Laboratory data

As measured, CoFeNiPd (Fm-3m, polycrystal, fcc, annealed, load near 5 N) is found to have a Vickers hardness of 188 kgf/mm².
As measured, Ta0.803Mo0.197 (polycrystal, powder metallurgy wire, annealed at 2600 C) is found to have a Vickers hardness of 330 kgf/mm².
Al2O3 (sapphire) was studied experimentally, and its Vickers hardness equals 2700 kgf/mm².
As measured, ZrN (fcc) is found to have a Vickers hardness of 1990 kgf/mm².